ZnSe ((110) face, ZnSe grown epitaxially on Ge, with Ge, Ge's edge is higher) | measured | size of the valence band offset 1.3 eV
CdS ((110) face, crystalline CdS on InP(110), with InP, InP's edge is higher) | measured | size of the valence band offset 0.77 eV
Ge (average of experiments, uncertainty about 0.2 eV, with GaAs, Ge's edge is higher) | measured | size of the valence band offset 0.4 eV
Al2O3 (film, ALD film, with Al0.25Ga0.75N, Al0.25Ga0.75N's edge is higher) | measured | size of the valence band offset 0.9 eV
ZnSe (film, (100) face, Zn-rich interface, 3 A ZnSe overlayer, with GaAs, GaAs's edge is higher) | measured | size of the valence band offset 1.2 eV
Si3N4 (amorphous, film, approximate, with Si, Si's edge is higher) | measured | size of the valence band offset 2 eV
CdS (amorphous Ge on cleaved CdS, with Ge) | measured | size of the valence band offset 1.75 eV
Gd2O3 (film, with Si) | measured | size of the valence band offset 2.2 eV